Experimental results

| formula | melting point [°C], lab-measured |
|---|---|
| K3Sc(SO4)3 (congruent) | 935 |
| Mg (P63/mmc, hcp) | 651 |
| CaAl4O7 (monoclinic) | 1765 |
| AsF3 | -6 |
| PdCl2 | 680 |
| CaS (oldhamite) | 2400 |
| Nb3Sn (Pm-3n, Cr3Si type, incongruent, peritectic) | 2130 |
| AsI3 | 140 |
| TiB2 | 3217 |
| MgBr2(H2O)6 | 174.2 |
| BaHg2 (congruent) | 726 |
| BaFeF4 | 760 |
| NaSn18SbTe20 (cubic) | 801 |
| MgGa (congruent) | 373 |
| BeO | 2650 |
| ZnO (P63mc, wurtzite) | 1960 |